{"formula": "Pb (highest-purity specimen, 500 K)", "source": "measured", "thermal conductivity [W/(m K)]": 33}
{"formula": "BN (cubic, 296 K)", "source": "measured", "thermal conductivity [W/(m K)]": 740}
{"formula": "CaCO3 (R-3c, calcite)", "source": "measured", "thermal conductivity [W/(m K)]": 3.57}
{"formula": "Al2SiO5 (kyanite, along a, 366.5 K)", "source": "measured", "thermal conductivity [W/(m K)]": 14.9}
{"formula": "Al2O3 (ceramic, substrate of density 3.6 g/cm3)", "source": "measured", "thermal conductivity [W/(m K)]": 21}
{"formula": "Zr (2000 K)", "source": "measured", "thermal conductivity [W/(m K)]": 33}
{"formula": "C (diamond, 76 K)", "source": "measured", "thermal conductivity [W/(m K)]": 14200}
{"formula": "BeO (ceramic, α, ~99% pure, 293 K)", "source": "measured", "thermal conductivity [W/(m K)]": 197}
{"formula": "C (diamond, type IIa, electric insulator, high purity, 300 K)", "source": "measured", "thermal conductivity [W/(m K)]": 2302}
{"formula": "ZnO (ceramic, approximate, 473 K)", "source": "measured", "thermal conductivity [W/(m K)]": 17}
{"formula": "NbN0.75 (100 K)", "source": "measured", "thermal conductivity [W/(m K)]": 13.8}
{"formula": "Mg (hcp)", "source": "measured", "thermal conductivity [W/(m K)]": 153}
{"formula": "Cr (298 K)", "source": "measured", "thermal conductivity [W/(m K)]": 90.3}
{"formula": "Y2SiO5 (along b, 298 K)", "source": "measured", "thermal conductivity [W/(m K)]": 4.66}
{"formula": "SiO2 (amorphous, silica glass, 1273 K)", "source": "measured", "thermal conductivity [W/(m K)]": 2.5}
{"formula": "Al2O3 (ceramic, nominal 99.8% purity)", "source": "measured", "thermal conductivity [W/(m K)]": 30}